[measured] Mn2(AsO4)(OH) (P21/c, sarkinite, natural mineral, nearly pure): density = 4.2 g/cm³
[measured] Fe2SiO4 (Fd-3m, γ (spinel), 296 K): density = 4.8 g/cm³
[measured] Fe (commercially pure iron): density = 7.9 g/cm³
[measured] Mn (γ (fcc), 293 K): density = 7.2 g/cm³
[measured] SiO2 (quartz, 77.2 K): density = 2.7 g/cm³
[measured] Re (hexagonal, 293.15 K): density = 21 g/cm³
[measured] TlErTe2 (R-3m, α-NaFeO2 type): density = 7.6 g/cm³
[measured] Mo3Ge (Pm-3n, β-W type): density = 10 g/cm³
[measured] Pb3Bi0.1Nb2O8.15: density = 8 g/cm³
[measured] Hg2(NO3)2(H2O)2 (monoclinic, 293 K): density = 4.8 g/cm³
[measured] CeVO3 (perovskite, from unit-cell volume): density = 6.7 g/cm³
[measured] LaB4 (tetragonal): density = 5.4 g/cm³
[measured] Al2SiO5 (sillimanite): density = 3.2 g/cm³
[measured] AgI (P63mc, iodargyrite, measured specific gravity): density = 5.7 g/cm³
[measured] Ca3Al2Si3O12 (grossular garnet, specific gravity): density = 3.6 g/cm³
[measured] Li4SiO4 (298 K): density = 2.4 g/cm³